Re2Zr
Forbidden gap: 0 eV

Ru2Zr
Forbidden gap: 0 eV